In0.01Ga0.99As (film, lattice-matched to Ge) | experimental | band gap 1.4 eV
CuInSe2 (I-42d, chalcopyrite, 300 K) | experimental | band gap 1.04 eV